Values from experiment

Experiments find that ZnS (F-43m, at 1000 nm, sphalerite) has a refractive index of 2.3.
Experiments find that Sc2O3 (cubic) has a refractive index of 2.
Experiment gives K3Na7Mg2(SO4)6(NO3)2(H2O)6 (at 589 nm, humberstonite) a refractive index of 1.5.
Experiment gives K2Fe(SO4)2(H2O)4 (at 589 nm, greatest principal value) a refractive index of 1.5.
Experiments find that MgAl(SO4)2F(H2O)14 (at 589 nm, svyazhinite, greatest principal value) has a refractive index of 1.4.
Experiments find that K6Al4Si8O25(H2O) (P21, at 589 nm, lithosite, least principal value) has a refractive index of 1.5.
Experiment gives Ge20Se80 (amorphous, at 1000 nm) a refractive index of 2.5.
Experiment gives ZrO2 (P21/c, at 589 nm, baddeleyite, natural mineral, 1.2 wt% HfO2, least principal value) a refractive index of 2.2.
Experiment gives ZnS (polycrystal, at 1000 nm) a refractive index of 2.3.
Experiment gives KNbO3 (at 633 nm, orthorhombic, greatest principal value, 295 K) a refractive index of 2.3.
Experiments find that BaF2 (at emission peak, 300 or 220 nm) has a refractive index of 1.5.
Experiment gives CaMgSiO4 (Pnma, at 589 nm, monticellite, least principal value) a refractive index of 1.6.
Experiment gives NaF (at 640 nm, 298 K) a refractive index of 1.3.
Experiment gives (Pb3MgNb2O9)0.20667(PbTiO3)0.38 (at 486.1 nm, along c, 298 K) a refractive index of 2.7.
Experiments find that Cu3(AsO4)2 (P21, at 589 nm, lammerite, least principal value) has a refractive index of 1.9.
Experiment gives CaTe(CO3)O2 (at 589 nm, mroseite, greatest principal value) a refractive index of 1.9.